Laboratory data

[experimental] LiGaGe (P63mc, hexagonal): density = 4.84 g/cm³
[experimental] Mg (polycrystal, 98.5% purity, hot extruded, 0.08% porosity): density = 1.7387 g/cm³
[experimental] Ag3AuTe2 (I4132, petzite (cubic), natural specimen, 298 K): density = 9.214 g/cm³
[experimental] Zn3(PO4)2(H2O)4 (hopeite, orthorhombic, specific gravity of mineral): density = 3.05 g/cm³